Laboratory data

Be(OH)2 (298 K) | lab-measured | density 1.92 g/cm³
Ca2Al2SiO7 (tetragonal, 298 K) | lab-measured | density 3.048 g/cm³
(NH4)2Se(S2O3)2(H2O)1.5 (Pbcn, orthorhombic) | lab-measured | density 2.03 g/cm³
TlBr3(H2O)4 (orthorhombic) | lab-measured | density 3.65 g/cm³
UAl8Cu4 (I4/mmm, CeMn4Al8 type) | lab-measured | density 5.89 g/cm³
CrB | lab-measured | density 6.11 g/cm³
Pm (293 K) | lab-measured | density 7.229 g/cm³
MnTe (P63/mmc, α, NiAs type, 293 K) | lab-measured | density 6.08 g/cm³
NpI3 (298 K) | lab-measured | density 6.82 g/cm³
NiSO4(H2O)6 (specific gravity 60/60 F, 289 K) | lab-measured | density 2.07 g/cm³
Mn2O3 (Ia-3, bixbyite, X-ray density from cell volume) | lab-measured | density 5.027 g/cm³
ZnSe (scintillator) | lab-measured | density 5.27 g/cm³
Fe (ingot iron, 277 K) | lab-measured | density 7.9 g/cm³
Pb5Sb8S17 (plagionite) | lab-measured | density 5.58 g/cm³
Na4Cd3Se5 (orthorhombic, calculated from lattice parameters, 110 K) | lab-measured | density 4.582 g/cm³
BaKPO4 (Eu-doped) | lab-measured | density 4.14 g/cm³
C60 (pristine fullerite) | lab-measured | density 1.68 g/cm³
UAl2Cu (I4/mmm, TiAl3 type) | lab-measured | density 8.79 g/cm³
NaCl (printed as specific gravity) | lab-measured | density 2.16 g/cm³
NiSO4(H2O)7 (293 K) | lab-measured | density 1.98 g/cm³
ICl3 (298 K) | lab-measured | density 3.11 g/cm³
Fe3O4 | lab-measured | density 5.21 g/cm³
CaAl2Si7O18(H2O)6 (heulandite) | lab-measured | density 2.22 g/cm³
CsBr | lab-measured | density 4.4 g/cm³
Cd (298 K) | lab-measured | density 8.694 g/cm³
Cu3.12Pb0.12Bi2.88S5I2 (orthorhombic, calculated from X-ray cell) | lab-measured | density 6.57 g/cm³
Fe6Ge6Li (P6/mmm, hexagonal, directly measured, not X-ray density) | lab-measured | density 7.21 g/cm³
Gd0.4Tb0.6Ni (P21/m, X-ray density) | lab-measured | density 8.81 g/cm³
Fe2O3 (hematite) | lab-measured | density 5.3 g/cm³
EuCl2 (orthorhombic, 298 K) | lab-measured | density 4.9 g/cm³
Al2O3 (R-3c, corundum, printed as specific gravity) | lab-measured | density 4.02 g/cm³
(CaO)3(Al2O3)3.5(SiO2)3(P2O5)2(H2O)18 (P6/mmm, perhamite) | lab-measured | density 2.64 g/cm³